Reported measurements

Ce by measurement -> Grüneisen parameter 0.5
Co (298 K) by measurement -> Grüneisen parameter 2.1
KNiF3 (Pm-3m, cubic perovskite, thermodynamic, from expansion, bulk modulus and heat capacity, 298 K) by measurement -> Grüneisen parameter 1.386
Ni (at normal volume (V/V0 = 1)) by measurement -> Grüneisen parameter 1.91
CaF2 by measurement -> Grüneisen parameter 1.7
BAs (F-43m, zincblende) by measurement -> Grüneisen parameter 0.82
Mg2SiO4 (Pnma, forsterite, 300 K) by measurement -> Grüneisen parameter 1.28
Ti2O3 (R-3c, α-Al2O3 type (trigonal), from Hill average bulk modulus, 300 K) by measurement -> Grüneisen parameter 1.132
NaCl (from measured expansion and compressibility, Cv taken as 3R) by measurement -> Grüneisen parameter 1.59
KBr by measurement -> Grüneisen parameter 1.5
SrF2 (Fm-3m, fluorite, 300 K) by measurement -> Grüneisen parameter 1.604
BeO (hexagonal, high-temperature limit) by measurement -> Grüneisen parameter 1.38
Al2O3 by measurement -> Grüneisen parameter 1.33
Sn by measurement -> Grüneisen parameter 2.14
PbS (polycrystal, 670 K) by measurement -> Grüneisen parameter 2.26
Ne (Fm-3m, fcc, 8 K) by measurement -> Grüneisen parameter 2.9
MgSiO3 (enstatite, 300 K) by measurement -> Grüneisen parameter 1.23
Mo (from cV/beta extrapolated to 0 K) by measurement -> Grüneisen parameter 1.71
Mg by measurement -> Grüneisen parameter 1.5
Pb (fcc) by measurement -> Grüneisen parameter 3.06
Na8Si46 (Pm-3n, type I clathrate, 298 K) by measurement -> Grüneisen parameter 2.68
Cu (273 K) by measurement -> Grüneisen parameter 2.1
MgF2 (P42/mnm, rutile, using Hill average bulk modulus, 298 K) by measurement -> Grüneisen parameter 1.216
Fe2SiO4 (fayalite (olivine)) by measurement -> Grüneisen parameter 1.21